Values from experiment

(Rh0.2Pd0.8)0.99Fe0.01 (Fm-3m, fcc) by measurement -> Curie temperature 11 K
Y3Fe5O12 (garnet, ferrimagnetic Néel temperature) by measurement -> Curie temperature 560 K
Cr3Te4 (monoclinic) by measurement -> Curie temperature 320 K
Cr2Te3 (CVD-grown flake 5.5 nm thick) by measurement -> Curie temperature 280 K
Sr4Ru3O10 (canted ferromagnet) by measurement -> Curie temperature 105 K
Nd0.5Sr0.5MnO3 (ferromagnetic metallic phase, antiferromagnetic at lower temperature) by measurement -> Curie temperature 250 K
MnFe2O4 (Fd-3m, film, spinel, conventional pulsed laser deposition, inversion 20%) by measurement -> Curie temperature 543 K
Mn4N by measurement -> Curie temperature 745 K
Rh2MnIn (B2, approximate) by measurement -> Curie temperature 105 K
TbRh4B4 by measurement -> Curie temperature 7.4 K
ErRh4B4 (first-order transition on cooling from modulated superconducting phase) by measurement -> Curie temperature 0.8 K
CeCo3H4 by measurement -> Curie temperature 80 K
PrOs2 by measurement -> Curie temperature 27 K
Zn0.93Mn0.07O (P63mc, film, wurtzite, temperature up to which ferromagnetic behaviour persists) by measurement -> Curie temperature 68 K
CoNi by measurement -> Curie temperature 1140 K
NpC (first-order moment-jump transition to another magnetic order, not to paramagnet) by measurement -> Curie temperature 220 K
HoFe0.4Mn1.6 (P63/mmc, powder, C14 (MgZn2 type)) by measurement -> Curie temperature 62 K
Gd0.9Dy0.1 by measurement -> Curie temperature 276 K
FeRhNi0.0833 by measurement -> Curie temperature 426 K
CuFe2O4 (spinel, ferrimagnetic ordering temperature) by measurement -> Curie temperature 728 K
Co0.10Mn0.90Fe2O4 by measurement -> Curie temperature 575 K
Fe64Ni36 (fcc) by measurement -> Curie temperature 520 K
Pb2MnReO6 (B-site ordered perovskite) by measurement -> Curie temperature 100 K
CuCr2Se4 (spinel, approximate) by measurement -> Curie temperature 440 K
CeFe10Mo2 (I4/mmm, ThMn12 type) by measurement -> Curie temperature 260 K
La0.667Ca0.333MnO3 (film, approximate, 200 A layer in SrTiO3/YBa2Cu3O7-d/SrTiO3 heterostructure) by measurement -> Curie temperature 140 K
La0.5Ca0.5MnO3 (ferromagnetic to paramagnetic transition; phase-separated FM and AF below 185 K) by measurement -> Curie temperature 225 K
Ni94.9Co1.0Si4.1 (polycrystal) by measurement -> Curie temperature 516 K
YFe10Si2 (I4/mmm, ThMn12 type) by measurement -> Curie temperature 540 K
Pb2MnReO6 (C2/m) by measurement -> Curie temperature 90 K
Dy (P63/mmc, hcp, ferromagnetic to antiferromagnetic transition) by measurement -> Curie temperature 87 K
Ni0.76Ga0.24 by measurement -> Curie temperature 10 K